| composition | Vickers hardness [kgf/mm²], measured |
|---|---|
| Ba8Ni3.3Si42.7 (Pm-3n, clathrate-I) | 730 |
| Ag (polycrystal, annealed, at least 99% Ag) | 25 |
| Pt0.949Ir0.051 (annealed, composition converted from wt%, 273.15 K) | 90 |
| Yb (polycrystal, approximate, evaluated value, 298 K) | 25 |
| Pt0.894V0.106 (3 wt% V, solution-treated) | 175 |
| Al2O3 (ceramic, sintered, approximate typical value, density 3.8 g/cm3) | 1600 |
| V0.927Ga0.073 (polycrystal, swaged and annealed, 140 ppm C) | 179 |
| Gd | 37 |
| Al2O3 (R-3c, ceramic, corundum, microhardness, sintered or hot-pressed) | 2800 |
| Nb80Si20 (amorphous, melt-quenched ribbon, 100 g load) | 640 |
| U (Cmcm, polycrystal, α, fine-grained, 300 K) | 250 |
| W ((100) face, 400 g load, grown on a Pintsch wire) | 350 |
| ThN (Fm-3m, rock salt) | 600 |
| Si3N4 (ceramic, hot pressed, commercial) | 1800 |
| Pt0.779Rh0.221 (annealed) | 80 |
| MoB2 (ceramic, hexagonal) | 1280 |